Experimental results

According to lab measurements, U (Im-3m, γ, bcc, for U) has a diffusion prefactor D0 of 0.00181 cm²/s.
In the laboratory, PbTe (p-type, for Sn, 773 to 1073 K) shows a diffusion prefactor D0 of 0.031 cm²/s.
In the laboratory, KCl (saturation diffusion coefficient, for Eu, 691 to 823 K) shows a diffusion prefactor D0 of 0.0645 cm²/s.
According to lab measurements, Fe (Fm-3m, polycrystal, γ, for Be, 1373 to 1623 K) has a diffusion prefactor D0 of 0.1 cm²/s.
In the laboratory, InP (film, out-diffusion from Fe-doped substrate into growing LPE layer, simple erfc fit, for Fe, 873 to 983 K) shows a diffusion prefactor D0 of 680000 cm²/s.
In the laboratory, Zn (P63/mmc, hcp, for Zn, in the basal plane) shows a diffusion prefactor D0 of 0.18 cm²/s.
In the laboratory, Zn (for Hg, along c, 533 to 686 K) shows a diffusion prefactor D0 of 0.056 cm²/s.
In the laboratory, Fe (γ, for Se, 1389 to 1601 K) shows a diffusion prefactor D0 of 0.26 cm²/s.
In the laboratory, SiO2 (amorphous, for He) shows a diffusion prefactor D0 of 0.000529 cm²/s.
According to lab measurements, Si (neutral-defect term of the doping-dependent diffusivity, for Sb) has a diffusion prefactor D0 of 0.214 cm²/s.
According to lab measurements, SiO2 (quartz, dry, 1 bar, for O, 873 to 1123 K) has a diffusion prefactor D0 of 3e-07 cm²/s.
In the laboratory, Ti (polycrystal, β, second term (A2) of two-exponential fit, for Ni, 1203 to 1923 K) shows a diffusion prefactor D0 of 0.0092 cm²/s.
According to lab measurements, Ni (above 631 K, for H) has a diffusion prefactor D0 of 0.0069 cm²/s.
In the laboratory, Fe0.95Mn0.05 (γ, chemical interdiffusion coefficient, for Mn, 1283 to 1523 K) shows a diffusion prefactor D0 of 5.95 cm²/s.
According to lab measurements, Fe (Im-3m, α, paramagnetic range, for Cu) has a diffusion prefactor D0 of 300 cm²/s.
According to lab measurements, Ti (α, for O, 1028 to 1143 K) has a diffusion prefactor D0 of 16 cm²/s.
In the laboratory, ZnS (low-temperature branch, listed at 950 C, for Zn) shows a diffusion prefactor D0 of 0.0003 cm²/s.
According to lab measurements, Be (for Be, 838 to 1338 K) has a diffusion prefactor D0 of 0.62 cm²/s.
According to lab measurements, Ge (interstitial solute, for Au) has a diffusion prefactor D0 of 3.5e-06 cm²/s.
According to lab measurements, Ti (polycrystal, β, high-energy term of two-exponential fit, for Mo, 1173 to 1923 K) has a diffusion prefactor D0 of 3.6 cm²/s.
In the laboratory, Ag (trace Sb, for Sb) shows a diffusion prefactor D0 of 0.29 cm²/s.
According to lab measurements, Fe (Fm-3m, γ (fcc), for C) has a diffusion prefactor D0 of 0.74 cm²/s.
In the laboratory, Fe (γ (fcc), for N) shows a diffusion prefactor D0 of 0.91 cm²/s.
In the laboratory, InAs (for Cd) shows a diffusion prefactor D0 of 0.0004 cm²/s.